{"formula": "Yb2O3 (for Yb, 300 K)", "source": "measured", "effective paramagnetic moment [μB]": 4.3}
{"formula": "PrNi2P2 (for Pr)", "source": "measured", "effective paramagnetic moment [μB]": 3.4}